{"formula": "In0.53Ga0.47As (with InP, 300 K)", "source": "measured", "size of the conduction band offset [meV]": 203}
{"formula": "In0.53Ga0.47As (with InP)", "source": "measured", "size of the conduction band offset [meV]": 250}